Measured properties

Q: What unit cell has been measured for Cu0.9833In0.0167 (303 K)?
A: a = 3.631 Å.

Q: What unit cell has been measured for Mg(AlH4)2 (P-3m1, trigonal)?
A: a = 5.195 Å, c = 5.854 Å.

Task: give the experimental result for SiI4 (Pa-3, cubic).
Answer: unit cell a = 11.99 Å

Task: give the experimental result for CrB (orthorhombic (ξ)).
Answer: unit cell c = 2.93 Å

Q: What unit cell has been measured for Fe3B (I-4, high-temperature phase, Ni3P type, metastable phase)?
A: a = 8.655 Å.

Q: What unit cell has been measured for HfN (fcc)?
A: a = 4.525 Å.

Task: give the experimental result for ZnY6Si2S14 (hexagonal).
Answer: unit cell a = 9.8 Å

Task: give the experimental result for CeMn0.9Ni4.1 (F-43m, AuBe5 type).
Answer: unit cell a = 6.957 Å

Q: What unit cell has been measured for YBa2Cu3O7 (film, bottom layer, PLD on SrTiO3 at 751 C, cation disorder)?
A: c = 11.695 Å.

Q: What unit cell has been measured for Al2.67O4 (Fd-3m, film, γ, phase in multiphase electrospark coating on steel)?
A: a = 7.98 Å.

Q: What unit cell has been measured for Tl2TeCl6 (Fm-3m, K2PtCl6 type)?
A: a = 10.11 Å.

Task: give the experimental result for NaPb18SbTe20 (cubic).
Answer: unit cell a = 6.51 Å